The accepted value for the bandgap of Na2ZnSn2S6 is 2.71 eV. SnSe2 has a 1.0 eV bandgap.